| compound | static permittivity, experimental |
|---|---|
| GdTiNbO6 (ceramic, at 7.27 GHz) | 20 |
| NaI | 7.3 |